[experimental] Sn (I41/amd, white tin, for Ag, along c): activation energy of diffusion = 0.536 eV
[experimental] Si (intrinsic doping, inert ambient, for B, 1113 to 1523 K): activation energy of diffusion = 3.87 eV
[experimental] CoO (self-diffusion in Co-deficient oxide at 0.2 atm O2, tracer value divided by correlation factor 0.78, for Co): activation energy of diffusion = 1.6652 eV
[experimental] Si (for C, 1343 to 1673 K): activation energy of diffusion = 2.95 eV
[experimental] Ag (volume diffusion, for Ag): activation energy of diffusion = 1.9817 eV
[experimental] Mg (He-implanted thin foil, low He concentration, for He): activation energy of diffusion = 0.62 eV
[experimental] Si (Al-rich epitaxial layer source, for Al): activation energy of diffusion = 3.41 eV
[experimental] Ti0.6U0.4 (interdiffusion in Ti-U, for U, 1223 to 1348 K): activation energy of diffusion = 1.7346 eV
[experimental] Ag (for Au, 991 to 1198 K): activation energy of diffusion = 2.09 eV
[experimental] Si (neutral defect component, equilibrium, for As): activation energy of diffusion = 3.44 eV
[experimental] Ti (Im-3m, β, for C, 1573 to 1873 K): activation energy of diffusion = 0.98003 eV
[experimental] GaAs (from diffusion depth squared over time, ZnO-SiO2 film source, for Zn): activation energy of diffusion = 2.8 eV
[experimental] Cr2O3 (approximate, lattice diffusion at oxygen activity 1e-5, combined data sets, for Cr, 1373 to 1843 K): activation energy of diffusion = 5.5 eV
[experimental] NaCl (vacancy-pair contribution, for Na): activation energy of diffusion = 2.35 eV
[experimental] Ne (solid, for Ne): activation energy of diffusion = 0.0409 eV
[experimental] ZnO (deuterium (2H) from plasma exposure, bulk sample, large uncertainty, for H, 373 to 573 K): activation energy of diffusion = 0.17 eV
[experimental] V (Im-3m, bcc, self-diffusion, component assigned to divacancy mechanism, for V): activation energy of diffusion = 4.1 eV
[experimental] Fe (dilute, for Cu, 1184 to 1665 K): activation energy of diffusion = 3.0613 eV
[experimental] CdTe (for Fe, 1173 K): activation energy of diffusion = 0.77 eV
[experimental] Si (low dopant concentration, for Ga): activation energy of diffusion = 3.51 eV
[experimental] Ta (Im-3m, bcc, for N): activation energy of diffusion = 1.6376 eV
[experimental] Pd (for Pd): activation energy of diffusion = 2.75 eV
[experimental] Ta2O5 (L-Ta2O5 (low-temperature phase), for O): activation energy of diffusion = 1.6 eV
[experimental] KCl (doped with 61 ppm SrCl2, for K, 799 to 948 K): activation energy of diffusion = 0.79 eV
[experimental] ZnS (zinc pressure 1 atm, for Zn, 1213 to 1303 K): activation energy of diffusion = 3.25 eV
[experimental] Co (Fm-3m, polycrystal, fcc, for Co, 1323 to 1523 K): activation energy of diffusion = 2.89 eV
[experimental] Li2SO4 (fcc, for Zn): activation energy of diffusion = 0.54 eV
[experimental] Si (vacancy-assisted, for Si, 1473 K): activation energy of diffusion = 5 eV
[experimental] Zr (Im-3m, β (bcc), self-diffusion, component assigned to monovacancy mechanism, for Zr): activation energy of diffusion = 2.67 eV
[experimental] AgI (powder, γ, pressed powder, for Ag, 293 to 420 K): activation energy of diffusion = 0.37 eV
[experimental] Si (intrinsic doping, wet O2 ambient, oxidation-enhanced, for B): activation energy of diffusion = 3.02 eV
[experimental] GaAs (high ambient arsenic pressure, for S, 1173 to 1473 K): activation energy of diffusion = 2.6 eV